The band gap is 1.95 eV for Ag0.5In0.5ZnS2 and 3.27 eV for Na2In2SiS6.